Reported measurements

Researchers measured Rb2CdSn2S6 (monoclinic, calculated from X-ray cell) and found that its density is 3.631 g/cm³.

When Ba3Ni2Fe24O41 (P63/mmc, Z-type hexaferrite) is measured, the density is 5.35 g/cm³.

When Cu2CoSiS4 (tetragonal, calculated from X-ray cell) is measured, the density is 3.9764 g/cm³.

Researchers measured Rb2NaPdF6 (I4/mmm, tetragonal, 298 K) and found that its density is 4.38 g/cm³.

Researchers measured LaSi2 (I41/amd, ThSi2 type) and found that its density is 5.17 g/cm³.

When C (carbolite) is measured, the density is 1.46 g/cm³.

Researchers measured HfN (Fm-3m, NaCl type, X-ray density) and found that its density is 13.8 g/cm³.

Researchers measured TiC (cubic face-centered) and found that its density is 4.94 g/cm³.

Researchers measured ZnO (powder, pigment, specific gravity) and found that its density is 5.65 g/cm³.

Researchers measured Sb (listed as specific gravity) and found that its density is 6.684 g/cm³.

When KNO3 (niter) is measured, the density is 2.11 g/cm³.

Researchers measured Nb3I8 (R-3m, β) and found that its density is 6.171 g/cm³.

When NbF5 (monoclinic) is measured, the density is 3.54 g/cm³.

When Cs is measured, the density is 1.992 g/cm³.

When Sm4GaSbS9 (orthorhombic, X-ray density) is measured, the density is 5.317 g/cm³.

Researchers measured KCr(SO4)2(H2O)12 and found that its density is 1.842 g/cm³.

Researchers measured BeAl2O4 (chrysoberyl, printed as specific gravity) and found that its density is 3.71 g/cm³.

When Pb2Cu5(UO2)2(SeO3)6(OH)6(H2O)2 (demesmaekerite, calculated from X-ray cell) is measured, the density is 5.42 g/cm³.

When Na4BeAlSi4O12Cl (I-4, tugtupite, specific gravity) is measured, the density is 2.3 g/cm³.

Researchers measured Nb4AlC3 (P63/mmc, theoretical density from lattice parameters) and found that its density is 7.06 g/cm³.

Researchers measured ZnSiP2 (I-42d, chalcopyrite, 298 K) and found that its density is 3.393 g/cm³.

When NbCl4 is measured, the density is 3.23 g/cm³.

When Al4C3 (R-3m, X-ray density) is measured, the density is 3 g/cm³.

Researchers measured W (cubic, 298 K) and found that its density is 19.2 g/cm³.

When CdP2 (Pna21, α, directly measured density) is measured, the density is 4.19 g/cm³.

When NiBr2 (300 K) is measured, the density is 5.098 g/cm³.

When NdMg0.5Ti0.5O3 (perovskite, X-ray density) is measured, the density is 6.39 g/cm³.

Researchers measured Sr0.95La0.05F2.05 (Fm-3m, fluorite, directly measured, not X-ray density) and found that its density is 4.36 g/cm³.

Researchers measured SmS (Fm-3m, polycrystal, NaCl type) and found that its density is 5.69 g/cm³.

When Tb2O3 is measured, the density is 7.91 g/cm³.

When HgI2 (α (red, tetragonal), 298 K) is measured, the density is 6.36 g/cm³.

Researchers measured Pb (cast from melt, 273 K) and found that its density is 11.35 g/cm³.